Values from experiment

[measured] Pd3Pb (Pm-3m, L1_2): unit cell = a = 4.035 Å
[measured] FeWO4: unit cell = a = 4.753 Å